CaMgSi2O6 (at 589 nm, diopside, greatest principal value) was studied experimentally, and its refractive index equals 1.7.
Mg3.36Fe3.64Si8O22F2 (at 589 nm, cummingtonite, monoclinic, greatest principal value) was studied experimentally, and its refractive index equals 1.645.
As measured, AgI (at 589 nm, iodargyrite, hexagonal, anisotropic crystal) is found to have a refractive index of 2.18.
As measured, CaSO4 (at 589 nm, least principal value, 298 K) is found to have a refractive index of 1.569.
As measured, KCu(CN)2 (P21/c, at 589 nm, monoclinic, middle principal value) is found to have a refractive index of 1.705.
As measured, LaBGeO5 (at 404.7 nm, undoped, in the basal plane, 296 K) is found to have a refractive index of 1.8504.
Mn5Si5O15 (P-1, at 589 nm, vittingeite, greatest principal value) was studied experimentally, and its refractive index equals 1.745.
As measured, PbNb4O11 (at 532.1 nm, greatest principal value) is found to have a refractive index of 2.4396.
FeO(OH) (at 589 nm, lepidocrocite (γ), anisotropic crystal) was studied experimentally, and its refractive index equals 2.2.
BaTiO3 (cubic (m3m)) was studied experimentally, and its refractive index equals 2.4.
As measured, Mn2Al3Si5AlO18 (at 589 nm, cordierite, least principal value) is found to have a refractive index of 1.537.
TlRh(SO4)2(H2O)12 (at 589 nm, alum) was studied experimentally, and its refractive index equals 1.548.
As measured, KClO4 (Pnma, at 589 nm, orthorhombic, greatest principal value) is found to have a refractive index of 1.4769.
As measured, KMnF3 (at 579.1 nm, cubic, 298 K) is found to have a refractive index of 1.4472.
Cr3Si (film, at 210.1 nm, polycrystalline film) was studied experimentally, and its refractive index equals 1.369.
Ca2SiO4 (at 589 nm, β, greatest principal value) was studied experimentally, and its refractive index equals 1.735.
As measured, KMoCl4 (N'p, least principal value) is found to have a refractive index of 1.897.
As measured, K2Na4Y2Si16O38(H2O)10 (P21/c, at 589 nm, monteregianite-(Y), greatest principal value) is found to have a refractive index of 1.517.
NaHSO3 (at 589 nm, anisotropic crystal) was studied experimentally, and its refractive index equals 1.526.
As measured, HgO (at 589 nm, lower of two listed values) is found to have a refractive index of 2.37.
MgO (periclase, visible) was studied experimentally, and its refractive index equals 1.74.
As measured, BaCO3 (Pnma, at 589 nm, witherite, middle principal value) is found to have a refractive index of 1.676.
MgF2 (at 6000 nm, in the basal plane) was studied experimentally, and its refractive index equals 1.32.
YVO4 (I41/amd, at 630 nm, zircon type, in the basal plane) was studied experimentally, and its refractive index equals 1.9929.